Experiments find that Li7P2S8I (for Li) has an activation energy of ionic conduction of 0.27 eV.
Experiment gives La0.9Sr0.1In0.8Mg0.2O2.85 (ceramic, orthorhombic GdFeO3 type, from total electrical conductivity, for O) an activation energy of ionic conduction of 0.83 eV.
Experiments find that SiO2 (quartz, extrinsic, impurity ions Na, K and Li, in the basal plane) has an activation energy of ionic conduction of 1.32 eV.
Experiment gives Li3PS4 (polycrystal, for Li) an activation energy of ionic conduction of 0.46 eV.
Experiment gives Zr0.97Y0.06O2.03 (ceramic, tetragonal, 3 mol% Y2O3, for O) an activation energy of ionic conduction of 0.77 eV.
Experiment gives NaUO2PO4(H2O)3 (I, for Na) an activation energy of ionic conduction of 0.3 eV.
Experiments find that LiF (from fit of sigma, not sigma T, 993 to 1115 K) has an activation energy of ionic conduction of 2.2 eV.
Experiments find that AgI (α, for Ag, 417.6 to 823 K) has an activation energy of ionic conduction of 0.0517 eV.
Experiments find that Li3N (for Li) has an activation energy of ionic conduction of 0.25 eV.
Experiment gives Li6.6P0.4Ge0.6S5I (argyrodite, for Li) an activation energy of ionic conduction of 0.21 eV.
Experiments find that NH4PF6 (powder, pressed powder, 293 to 433 K) has an activation energy of ionic conduction of 1.03 eV.
Experiment gives KN3 (powder, pressed powder, 313 to 433 K) an activation energy of ionic conduction of 1.36 eV.